## Cu (for Au)
Lab-measured results
activation energy of diffusion: 44.9 kcal/mol

## Pt (for Ni)
Lab-measured results
activation energy of diffusion: 43.1 kcal/mol

## Fe0.95Si0.05 (α, chemical interdiffusion, for Si, 1073 to 1673 K)
Lab-measured results
activation energy of diffusion: 59.1 kcal/mol

## Fe (γ, for Fe, 1317 to 1468 K)
Lab-measured results
activation energy of diffusion: 64.5 kcal/mol

## Pb0.66Tl0.34 (for Pb, 480 to 596 K)
Lab-measured results
activation energy of diffusion: 24.53 kcal/mol

## NaCl (for Na)
Lab-measured results
activation energy of diffusion: 41.4 kcal/mol

## Ag0.874In0.126 (for Ag, 846 to 1068 K)
Lab-measured results
activation energy of diffusion: 37.4 kcal/mol

## Ni0.789Co0.211 (for Ni, 1439 to 1683 K)
Lab-measured results
activation energy of diffusion: 62.6 kcal/mol

## V (polycrystal, for Ti, 1623 to 2076 K)
Lab-measured results
activation energy of diffusion: 86.92 kcal/mol

## Hf (α, for Hf, along c, 1493 to 1883 K)
Lab-measured results
activation energy of diffusion: 88.4 kcal/mol

## In (single crystals and polycrystals, for In, 323 to 433 K)
Lab-measured results
activation energy of diffusion: 17.9 kcal/mol

## V (polycrystal, for S, 1593 to 1793 K)
Lab-measured results
activation energy of diffusion: 34 kcal/mol

## Zr4Al3 (chemical interdiffusion, Zr-Zr2Al3 diffusion couple, for Al)
Lab-measured results
activation energy of diffusion: 91 kcal/mol

## Co (polycrystal, ferromagnetic, for Co, 1045 to 1321 K)
Lab-measured results
activation energy of diffusion: 65.4 kcal/mol

## Co0.95Cr0.05 (for Co)
Lab-measured results
activation energy of diffusion: 76 kcal/mol

## Ti (polycrystal, β, high-energy term of two-exponential fit, for Nb, 1273 to 1923 K)
Lab-measured results
activation energy of diffusion: 69.5 kcal/mol